Experimental results

compound, source, transition pressure [GPa]
"SiO2 (P42/mnm, stishovite, to CaCl2-type, approximate)", experimental, 50
"Ti (P63/mmc, hcp α, to ω hex(3); approximate, large hysteresis, 298 K)", experimental, 2